{"formula": "Si (interstitial, acceptor, (0/-), for C)", "source": "measured", "defect level below the conduction band [eV]": 0.1}
{"formula": "Si (-/2- transition, one H atom, hydrogenated p-type Si, for AgH complex)", "source": "measured", "defect level below the conduction band [eV]": 0.09}
{"formula": "Si (electron-irradiated n-type epilayer, annealed at 220 C, for vacancy-oxygen complex)", "source": "measured", "defect level below the conduction band [eV]": 0.16}
{"formula": "Ge (for Ni)", "source": "measured", "defect level below the conduction band [eV]": 0.3}
{"formula": "GaAs (EL2 electron trap, n-type, after rapid thermal processing, for As antisite (EL2))", "source": "measured", "defect level below the conduction band [eV]": 0.81}
{"formula": "GaN (film, n-type, MBE grown, vacancy-related, for Ga vacancy)", "source": "measured", "defect level below the conduction band [eV]": 2.7}
{"formula": "InP (deep acceptor, Fe2+ (5E) thermal ionization, In site, semi-insulating, for Fe)", "source": "measured", "defect level below the conduction band [eV]": 0.66}
{"formula": "Ge (shallow donor, ionisation energy, for Sb)", "source": "measured", "defect level below the conduction band [eV]": 0.0098}
{"formula": "SiC (P63mc, 4H, acceptor, (0/-) charge transition, 51Cr implanted, for Cr)", "source": "measured", "defect level below the conduction band [eV]": 0.74}
{"formula": "SiC (P63mc, 4H, donor, deeper of two levels, for Ti)", "source": "measured", "defect level below the conduction band [eV]": 0.17}
{"formula": "InP (acceptor, isolated substitutional, for Fe)", "source": "measured", "defect level below the conduction band [eV]": 0.65}
{"formula": "Si (-/0 transition, for vacancy-oxygen pair (A-center))", "source": "measured", "defect level below the conduction band [eV]": 0.18}
{"formula": "InP (deep acceptor, Fe3+/Fe2+, for Fe)", "source": "measured", "defect level below the conduction band [eV]": 0.63}
{"formula": "Si (donor, bond-centred isolated hydrogen (E3'), for H)", "source": "measured", "defect level below the conduction band [eV]": 0.16}
{"formula": "SiC (3C, donor, for N)", "source": "measured", "defect level below the conduction band [eV]": 0.0536}
{"formula": "Si (acceptor, for Co)", "source": "measured", "defect level below the conduction band [eV]": 0.593}
{"formula": "Ge (donor, for Co)", "source": "measured", "defect level below the conduction band [eV]": 0.57}
{"formula": "Ge (acceptor, for Ni)", "source": "measured", "defect level below the conduction band [eV]": 0.31}
{"formula": "SiC (P63mc, 6H, acceptor (-/0), one of two values for inequivalent levels, for V)", "source": "measured", "defect level below the conduction band [eV]": 0.65}
{"formula": "Si (donor level, substitutional, for Pt)", "source": "measured", "defect level below the conduction band [eV]": 0.85}
{"formula": "CdS (donor, on S site, for Cl)", "source": "measured", "defect level below the conduction band [eV]": 0.03}
{"formula": "Ge (second acceptor level, Au-/Au2-, substitutional, for Au)", "source": "measured", "defect level below the conduction band [eV]": 0.2}
{"formula": "GaAs (F-43m, zincblende, donor, for S)", "source": "measured", "defect level below the conduction band [eV]": 0.0061}
{"formula": "C (diamond, donor, substitutional, thermal, for N)", "source": "measured", "defect level below the conduction band [eV]": 1.7}